Measured properties

Experiments find that NH4H2PO4 (I-42d, at 589 nm, biphosphammite, along c) has a refractive index of 1.48. Experiment gives SiO2 (amorphous, at 632.8 nm, synthetic fused silica, 293 K) a refractive index of 1.457. Experiment gives KCa4(Si4O10)2F(H2O)8 (at 589 nm, apophyllite, single value) a refractive index of 1.54. Experiments find that SmF3 (film, at 400 nm) has a refractive index of 1.56. Experiments find that Se (at 589 nm, trigonal, in the basal plane) has a refractive index of 3. Experiment gives Ba2Si3O8 (at 589 nm, orthorhombic, middle principal value) a refractive index of 1.625. Experiments find that La3BO6 (at 589 nm, middle principal value) has a refractive index of 1.948. Experiment gives Si3N4 (amorphous, at 488 nm, 298 K) a refractive index of 2. Experiments find that Na3.4Ca0.6Al3.45Si8.55O24.15Cl0.85 (at 600 nm, scapolite, natural marialite, along c) has a refractive index of 1.5395. Experiments find that PbSO4 (Pnma, at 486.1 nm, anglesite, middle principal value, 293 K) has a refractive index of 1.902. Experiments find that LiF (near infrared transmission peak) has a refractive index of 1.35. Experiment gives BaB2O4 (at 354.7 nm, β, along c, 293 K) a refractive index of 1.58. Experiments find that SiC (R3m, at 691 nm, 15R, along c) has a refractive index of 2.6676. Experiment gives CsBr (at 1529.8 nm, 300 K) a refractive index of 1.6724. Experiment gives Al2SiO4F2 (at 589 nm, topaz, natural crystal, greatest principal value) a refractive index of 1.6176. Experiment gives Au (at 1000 nm, 298 K) a refractive index of 0.098721. Experiment gives BeF2 (amorphous, at 589 nm, glass) a refractive index of 1.275. Experiment gives Pb3MgNb2O9 (at 633 nm) a refractive index of 2.522. Experiments find that Cs2Ce(SO4)3(H2O)2 (least principal value) has a refractive index of 1.602. Experiments find that YVO4 (at 1064 nm, along c, 300 K) has a refractive index of 2.168. Experiments find that Sn (film, at 1500 nm, white tin, 293 K) has a refractive index of 3.31. Experiments find that ZnO (film, at 550 nm, sputtered film) has a refractive index of 2.1. Experiment gives KAl2Si3BO10(OH)2 (at 589 nm, boromuscovite, 2M1 and 1M polytype mixture, middle principal value) a refractive index of 1.587. Experiments find that SiO2 (amorphous, film, at 632.8 nm, rf-sputtered) has a refractive index of 1.475. Experiment gives NH4H2PO4 (at 589 nm, biphosphammite, in the basal plane) a refractive index of 1.525. Experiments find that MgAlBO4 (at 589 nm, sinhalite, least principal value) has a refractive index of 1.668. Experiment gives Al6Si2O13 (mullite, mean index) a refractive index of 1.65. Experiments find that Be2SiO4 (phenakite, red light, in the basal plane) has a refractive index of 1.654. Experiment gives NaBePO4 (at 589 nm, beryllonite, least principal value) a refractive index of 1.552. Experiment gives Nd0.05Y0.95Al3(BO3)4 (at 578 nm, in the basal plane) a refractive index of 1.782. Experiment gives GaAs (at 900 nm, cubic -43m) a refractive index of 3.6. Experiments find that GaAs (at 1550 nm) has a refractive index of 3.4.